Laboratory data

According to lab measurements, Ag (99.9% Ag foil, 298 K) has a resistivity of 1.59 μΩ cm.

According to lab measurements, Ir (polycrystal, 573.2 K) has a resistivity of 10.8 μΩ cm.

According to lab measurements, Co2Si (lowest of listed values) has a resistivity of 66.2 μΩ cm.

According to lab measurements, VC0.41 (hexagonal, 293 K) has a resistivity of 182 μΩ cm.

In the laboratory, La1.8Sr0.2CuO4 (film, ab-plane, normal state, in the basal plane, 300 K) shows a resistivity of 400 μΩ cm.

In the laboratory, Cu (solid at melting point, 1356.2 K) shows a resistivity of 11.5 μΩ cm.

According to lab measurements, Pt0.826Rh0.174 (90 Pt-10 Rh by weight, 273 K) has a resistivity of 18.4 μΩ cm.

In the laboratory, NbN0.805 (44.6 at.% N, nitrided wire) shows a resistivity of 65 μΩ cm.

In the laboratory, BaPb0.7Bi0.3O3 (film, epitaxial single-crystal film on (100) SrTiO3) shows a resistivity of 800 μΩ cm.

In the laboratory, Rb (273 K) shows a resistivity of 11.29 μΩ cm.

According to lab measurements, Rh (273 K) has a resistivity of 4.93 μΩ cm.

According to lab measurements, Ga (orthorhombic, solid at melting point, polycrystalline value, 302.9 K) has a resistivity of 15.4 μΩ cm.

According to lab measurements, TiC (ceramic, hot-pressed) has a resistivity of 105 μΩ cm.

In the laboratory, Ni3Al (800 K) shows a resistivity of 60.54 μΩ cm.

In the laboratory, K (bcc) shows a resistivity of 7 μΩ cm.

According to lab measurements, Yb (ideal, residual resistivity subtracted, 273 K) has a resistivity of 25.5 μΩ cm.

In the laboratory, Ag (Fm-3m, fcc, 298 K) shows a resistivity of 1.61 μΩ cm.

In the laboratory, Co38Ni30.4Fe7.6B18Si6 (amorphous) shows a resistivity of 120 μΩ cm.

According to lab measurements, Pd (film, 100 nm e-beam evaporated film on glass) has a resistivity of 12 μΩ cm.

In the laboratory, Pu (295 K) shows a resistivity of 143.1 μΩ cm.

According to lab measurements, Fe (given as conductivity, 298 K) has a resistivity of 10 μΩ cm.

According to lab measurements, As (ideal, residual resistivity subtracted, 100 K) has a resistivity of 6.4 μΩ cm.

In the laboratory, Cr3C2 shows a resistivity of 84.4 μΩ cm.

According to lab measurements, Pd (film, lowest reported thin-film value, 295 K) has a resistivity of 10 μΩ cm.